Measured properties

compound	longitudinal speed of sound (lab-measured) [m/s]
Zn4Si2O7(OH)2(H2O) (hemimorphite, near a-c plane; along = direction cosines, along [0.939,-0.018,-0.343], 298 K)	5348
Zn4Si2O7(OH)2(H2O) (hemimorphite, near a-c plane; along = direction cosines, along [0.64,0.003,-0.769], 298 K)	5811
Ni (quasi-longitudinal, bicrystal grain 2, transverse to the interface)	5760
SiO2 (amorphous, vitreous silica)	5850
K0.47Na0.53NbO3 ([001]C-poled, along [001])	5490
BN (F-43m, zinc blende, average calculated from measured elastic moduli)	16420
SiO2 (amorphous, 293 K)	5970
PbTe (300 K)	2910
Bi2Te2.7Se0.3 (polycrystal, nominal composition, Te-deficient, n-type)	2666.7
Se (hexagonal (gray), 293 K)	3350
(PbS)1.18(TiS2)2 (polycrystal, textured polycrystal, in the basal plane)	3834
Fe	5960
Al	6320
H2O (polycrystal, ice, natural Antarctic ice sheet, upper refracting layer, field measurement, 248.95 K)	3847
NaCN (Fm-3m, cubic, NaCl type (NaCN I), along [100], 353 K)	4031
SiC (ceramic)	12099
SN (along [102])	4000
AlAs (along [001], 4 K)	5650
Ba0.917Ca0.083TiO3 (ceramic, poled ceramic, along poling axis, constant D (piezoelectrically stiffened), along c, 298 K)	5640
NaCN (Fm-3m, cubic, NaCl type (NaCN I), along [111], 353 K)	3433
Al	6526
KAl3Si3O10(OH)2 (muscovite, average P-wave velocity of mineral)	5800
O2 (polycrystal, β, 34 K)	1682
Zn4Si2O7(OH)2(H2O) (hemimorphite, near b-c plane; along = direction cosines, along [-0.014,0.492,0.870], 298 K)	5582
SiO2 (quartz, X cut, along a, 293 K)	5720
Al (bulk material)	6420
Pb (293 K)	2160
SiO2 (amorphous, from leaky creeping wave, 10 MHz, 293 K)	5863
Ni (from measured elastic properties)	5630
LiGaO2 (mm2, thickness extensional, piezoelectrically stiffened, along c)	6260
NaCl (halite)	4550
Al2O3 (ceramic, 99.9% pure)	10810